Experiment gives Sm (nine-layer ABCBCACAB stacking, approximate, ordering of hexagonal-site moments, 154Sm isotope) a Néel temperature of 100 K.
Experiment gives DyMn2Ge2 (Mn sublattice; ferromagnetic at low temperature) a Néel temperature of 438 K.
Experiment gives Ca0.99V2O4 (calcium ferrite type, slightly Ca-deficient floating-zone crystal) a Néel temperature of 66 K.
Experiments find that Cr95.2Ru4.8 has a Néel temperature of 558 K.
Experiments find that HoFeO3 (Pnma, ordering of Ho sublattice) has a Néel temperature of 6.5 K.
Experiments find that Fe0.1989Co0.8011Cl2 has a Néel temperature of 22.4 K.
Experiments find that Gd0.4Y0.6 (onset of spiral order) has a Néel temperature of 145 K.
Experiment gives DyH2 (Fm-3m, fluorite type, upper of two transitions) a Néel temperature of 5 K.
Experiment gives CeCoGe a Néel temperature of 5 K.
Experiment gives Mn1.3Fe0.7O3 a Néel temperature of 30 K.
Experiments find that GdH3 (hexagonal, susceptibility maximum, assumed antiferromagnetic ordering) has a Néel temperature of 3.7 K.
Experiment gives TbAu2Si2 a Néel temperature of 14 K.
Experiment gives Fe0.5Co0.5Si (P213, B20, helimagnetic ordering) a Néel temperature of 36 K.
Experiment gives MnCl2 (R-3m, CdCl2 type, paramagnetic to first antiferromagnetic phase; second antiferromagnetic phase below 1.81 K) a Néel temperature of 1.96 K.
Experiments find that NaCuMoO4(OH) (powder, zero field, broader transition) has a Néel temperature of 0.59 K.
Experiment gives DyBa2Cu3O7 (ordering of rare-earth moments) a Néel temperature of 0.9 K.
Experiments find that Fe2(PO4)O (Pnma, α) has a Néel temperature of 218 K.
Experiment gives Na2IrO3 (zigzag order) a Néel temperature of 18.1 K.
Experiments find that Ni2(OH)3Cl has a Néel temperature of 4 K.
Experiments find that Cr0.964Fe0.029Sn0.007 (annealed) has a Néel temperature of 333 K.
Experiments find that MnTe (F-43m, zincblende, approximate, thick layer) has a Néel temperature of 60 K.
Experiment gives CsNiF3 a Néel temperature of 2.6 K.
Experiment gives FeP a Néel temperature of 126 K.
Experiment gives V2O3 (monoclinic, approximate, coincides with first-order monoclinic-corundum transition) a Néel temperature of 150 K.
Experiment gives SmVO3 (distorted perovskite, V sublattice) a Néel temperature of 126 K.
Experiment gives (Mn0.87Ga0.13)2O3 (cubic, upper magnetic transition TN1) a Néel temperature of 39 K.
Experiment gives UCo2Ge2 (I4/mmm, ThCr2Si2 type, low-temperature modification) a Néel temperature of 174 K.
Experiments find that Ba2LiOsO6 (Fm-3m, double perovskite) has a Néel temperature of 8 K.
Experiment gives UCoNiSi2 (I4/mmm, ThCr2Si2 type) a Néel temperature of 115 K.
Experiment gives EuCrO3 (perovskite) a Néel temperature of 181 K.
Experiment gives Ba(Fe0.5Al0.5)2O4 a Néel temperature of 230 K.
Experiments find that EuPt4Ge12 (highest of several magnetic transitions) has a Néel temperature of 1.78 K.